Q: What density has been measured for Ag2CO3?
A: 6070 kg/m³.